[experimental] Pr (isothermal): bulk modulus = 30.2 GPa
[experimental] Mg0.9698Li0.0302 (hexagonal, derived from measured stiffnesses, Voigt and Reuss averages equal, 298 K): bulk modulus = 35.2 GPa
[experimental] GaAs: bulk modulus = 74.8 GPa
[experimental] Pb (Fm-3m, fcc): bulk modulus = 40.4 GPa
[experimental] SiO2 (C2/c, coesite, adiabatic, aggregate average from single-crystal constants, 298 K): bulk modulus = 113.7 GPa
[experimental] Mg0.76Fe0.24O (ferropericlase, adiabatic): bulk modulus = 165 GPa
[experimental] BAs (F-43m, zincblende): bulk modulus = 142 GPa
[experimental] MgAl2O4 (spinel, isothermal, pressure derivative assumed 4): bulk modulus = 194 GPa
[experimental] MgO (isothermal, 298 K): bulk modulus = 160.64 GPa
[experimental] Yb (300 K): bulk modulus = 13.5 GPa
[experimental] AlN (P63mc, wurtzite): bulk modulus = 220 GPa
[experimental] Pr (measurement temperature between 1 and 300 K): bulk modulus = 30.6 GPa
[experimental] MgO: bulk modulus = 162.3 GPa
[experimental] Cu: bulk modulus = 136.67 GPa
[experimental] W (298 K): bulk modulus = 310.38 GPa
[experimental] RbMnF3 (Pm-3m, cubic perovskite, adiabatic, from single-crystal elastic constants, 295 K): bulk modulus = 67.23 GPa
[experimental] Mg3.8Al0.4Si3.8O12 (polycrystal, garnet, adiabatic): bulk modulus = 162.6 GPa
[experimental] Al (293 K): bulk modulus = 75.5 GPa
[experimental] Be2SiO4 (R-3, phenakite): bulk modulus = 201 GPa
[experimental] Fe2SiO4 (Fd-3m, spinel, isothermal): bulk modulus = 192 GPa
[experimental] Nb (isothermal, hydrostatic, Birch-Murnaghan fit with pressure derivative fixed at 4.08): bulk modulus = 171 GPa
[experimental] TlCdF3 (adiabatic): bulk modulus = 60.9 GPa
[experimental] ZnS (zincblende): bulk modulus = 76.37 GPa
[experimental] Mg2SiO4 (γ, ringwoodite, spinel, adiabatic, 298 K): bulk modulus = 184 GPa